## C
Measured results
hole mobility: 2100 cm²/(V s)

## LaSe2 (film, 1.1e+19 carriers per cm³, p-type, selenized at 900 C, on sapphire, Hall)
Measured results
hole mobility: 1.09 cm²/(V s)

## Si (film, polysilicon, B-implanted 5e14 cm-2, thermally annealed, grains 900-1200 A)
Measured results
hole mobility: 24 cm²/(V s)

## Ga2O3 (C2/m, film, 1.6e+16 carriers per cm³, β, p-type, N-doped, Hall)
Measured results
hole mobility: 23.6 cm²/(V s)

## Si (pure material, 300 K)
Measured results
hole mobility: 450 cm²/(V s)

## Se (293 K)
Measured results
hole mobility: 17 cm²/(V s)